Some typical values of the band-gap energy are 3.3 eV for Sr2ZnGe2OS6 and 0 eV for SrPt2Bi2.